| formula | formation enthalpy [kJ/mol], lab-measured |
|---|---|
| AuCl (I41/amd, 298 K) | -36 |
| HgBr2 (298 K) | -169 |
| GeO2 (hexagonal, 298 K) | -551 |
| N2H6Cl2 (solid, 298 K) | -367 |
| PbS (298 K) | -99 |
| KF(H2O)2 (orthorhombic) | -1160 |
| NaReO4 (298.15 K) | -1040 |
| Tl2O3 | -395 |
| NpN (assessed value, from vaporisation data near 2000 K, 298.15 K) | -305 |
| CaAl2Si2O8 (hexagonal anorthite) | -4220 |
| AlF3 (298.15 K) | -1510 |
| Sn (gray, relative to white tin, 298 K) | -1.9 |
| C60 (fcc) | 2280 |
| Ba(N3)2 (monoclinic, 298 K) | -22 |
| La2O3 (298 K) | -1790 |
| Ba(BrO3)2 (298 K) | -753 |
| CrO2 (298 K) | -590 |
| Al2O3 (δ, 298.15 K) | -1670 |
| Sn(OH)2 (298 K) | -579 |
| SmAlO3 (perovskite, 298 K) | -1790 |
| HfH2 (298 K) | -133 |
| Nb2O5 (α, 298 K) | -1900 |
| PbS (Fm-3m, galena, 298 K) | -100 |
| SO3 (beta) | -455 |